According to lab measurements, SrSO4 (celestite, 298.15 K) has a standard entropy of 118 J/(mol K).